YBa2Cu3O6.15 (for Cu) | experimental | ordered moment 0.55 μB
FeF3 (Fd-3m, pyrochlore, for Fe) | experimental | ordered moment 3.32 μB
YCo3FeB (2c site, for Co, 300 K) | experimental | ordered moment 1.5 μB
CrCl3 (P3112, for Cr, 4.2 K) | experimental | ordered moment 2.82 μB
FePd3 (ordered, for Fe) | experimental | ordered moment 3.1 μB
Ca2CuO2Cl2 (tetragonal, well below Neel temperature, for Cu) | experimental | ordered moment 0.25 μB
Sr2CuO2Cl2 (tetragonal, average per Cu, well below Neel temperature, for Cu) | experimental | ordered moment 0.34 μB
Fe3Al (D sites, 8 Fe nearest neighbours, for Fe) | experimental | ordered moment 2.14 μB
URu2Si2 (approximate, tiny staggered moment below 17.5 K, strongly sample dependent, for U) | experimental | ordered moment 0.03 μB
U0.34Th0.66Sb (ferromagnetic state; magnetization gives higher value, for U) | experimental | ordered moment 0.5 μB
K5V3F14 (P4/mnc, chiolite type, V(2) site, approximate, for V, 4.2 K) | experimental | ordered moment 1.5 μB
Fe5Ge3 (P63/mmc, B8_2, 2c site, for Fe, 0 K) | experimental | ordered moment 2.4 μB
Pr3Co11B4 (P6/mmm, 3g site, uncertainty 0.2, for Co, 2 K) | experimental | ordered moment 0.2 μB
DyIrSi3 (average moment, incommensurate modulated structure, for Dy) | experimental | ordered moment 8.7 μB
Ca(Cu0.78Mn0.22)3Mn4O12 (Im-3, powder, perovskite-like, B site, average of Mn4+ and Mn3+, for Mn) | experimental | ordered moment 2.75 μB
Na2CoGeO4 (for Co, 1.2 K) | experimental | ordered moment 3 μB
CeMg3 (powder, for Ce, 2 K) | experimental | ordered moment 0.59 μB
Mn (I-43m, α, site III, for Mn, 4.4 K) | experimental | ordered moment 0.6 μB
Mn (Fm-3m, γ, for Mn) | experimental | ordered moment 2.4 μB
Cr (cubic, for Cr) | experimental | ordered moment 0.43 μB
PdCo (for Co) | experimental | ordered moment 2 μB
Nd (dhcp, hexagonal sites, amplitude of modulated moment, for Nd) | experimental | ordered moment 2.3 μB
Fe (Fm-3m, γ (fcc), γ-Fe precipitates in Cu-Fe alloy, approximate, for Fe) | experimental | ordered moment 0.7 μB
MnAu2 (CaC2 type, for Mn) | experimental | ordered moment 3 μB
FeRh (Pm-3m, CsCl type, ferromagnetic phase, for Fe) | experimental | ordered moment 3.2 μB
MnCr (Im-3m, bcc, disordered, average over Mn and Cr atoms) | experimental | ordered moment 0.85 μB
HoGa (Cmcm, powder, orthorhombic Cmcm, canted 30 deg from c-axis, for Ho, 3 K) | experimental | ordered moment 8.8 μB
Mn (α, site III1, noncollinear antiferromagnetic state, Freeman-Watson form factor, for Mn) | experimental | ordered moment 0.72 μB
MnPt3 (for Mn) | experimental | ordered moment 3.6 μB
TbCo3B2 (parallel to Tb moment, for Co, 18 K) | experimental | ordered moment 0.13 μB
ErAl3 (R-3m, α, for Er, 2.15 K) | experimental | ordered moment 6.15 μB
FeCo (same value across Fe-Co alloys, for Co) | experimental | ordered moment 1.8 μB